{"formula": "MgO (Fm-3m, rock-salt, for Mg-O)", "source": "experimental", "bond length [Å]": 2.108}